{"formula": "Be (polycrystal, extruded structural-grade beryllium)", "source": "experimental", "shear modulus [GPa]": 140}
{"formula": "Nb4AlC3 (413 MAX phase, parallel to basal planes, in the basal plane)", "source": "experimental", "shear modulus [GPa]": 149}
{"formula": "Mg57Cu34Nd9 (amorphous)", "source": "experimental", "shear modulus [GPa]": 20}
{"formula": "KI", "source": "experimental", "shear modulus [GPa]": 6.2}
{"formula": "Rb (body-centered cubic)", "source": "experimental", "shear modulus [GPa]": 1}
{"formula": "Si3N4 (ceramic)", "source": "experimental", "shear modulus [GPa]": 121}
{"formula": "SiO2 (low cristobalite)", "source": "experimental", "shear modulus [GPa]": 39}
{"formula": "Cd (hcp)", "source": "experimental", "shear modulus [GPa]": 25}
{"formula": "MgAl2O4 (Fd-3m, spinel)", "source": "experimental", "shear modulus [GPa]": 108}
{"formula": "Cr (Im-3m, bcc)", "source": "experimental", "shear modulus [GPa]": 117}
{"formula": "Be (polycrystal, grade I-701-H)", "source": "experimental", "shear modulus [GPa]": 148}
{"formula": "K2Si2O5 (amorphous)", "source": "experimental", "shear modulus [GPa]": 18}
{"formula": "CaCO3 (calcite, isotropic polycrystal average)", "source": "experimental", "shear modulus [GPa]": 28}
{"formula": "SiO2 (amorphous, vitreous)", "source": "experimental", "shear modulus [GPa]": 32}
{"formula": "Al70Pd24Mn6 (icosahedral quasicrystal, 298 K)", "source": "experimental", "shear modulus [GPa]": 72}
{"formula": "Pd77.5Cu6Si16.5 (amorphous)", "source": "experimental", "shear modulus [GPa]": 32}